formula, source, formation enthalpy [kJ/mol]
Ag3TlSe2 (298 K), experimental, -113.5
UAs2 (298 K), experimental, -251
(NH4)2SO4 (298.15 K), experimental, -1181
"MgAl2O4 (Fd-3m, spinel)", experimental, -2299.9
"MgSeO4(H2O)4 (powder, 298.15 K)", experimental, -2192.7
ZnI2 (298 K), experimental, -209.3
Co(NO3)2(H2O)6 (298 K), experimental, -2216.3
"MgCO3 (magnesite, 298 K)", experimental, -1112.9
"Cs2O (hexagonal, 298 K)", experimental, -346
K2Be(SO4)2(H2O)2 (298 K), experimental, -3272
SrH2 (298 K), experimental, -180.3
"ZrO2 (monoclinic, 298 K)", experimental, -1094.3
GaF3, experimental, -1164
NaO2 (NaCl type), experimental, -260
"PuO2 (fcc, 298 K)", experimental, -1050.2
As2O3, experimental, -656.8
CuWO4 (298 K), experimental, -1025
"Na2Ti2O5 (orthorhombic, 298.15 K)", experimental, -2539.7
Ca3SiO5 (298 K), experimental, -2931
CdO (monteponite), experimental, -258.35
OsO4 (298 K), experimental, -386
Ba(H2PO4)2 (298.15 K), experimental, -3137
MgCl2 (298 K), experimental, -634
Ag7TlSe4 (298 K), experimental, -198.3
CaSO4(H2O)0.5 (298 K), experimental, -1576
NbO2 (298 K), experimental, -795.91
TiAl3 (298 K), experimental, -142.26
"SnO2 (P42/mnm, rutile, 298 K)", experimental, -580.3
"SnS2 (CdI2 type, 298 K)", experimental, -167
NaN3, experimental, 21
Cr3C2 (298 K), experimental, -87.86
AgI (298 K), experimental, -62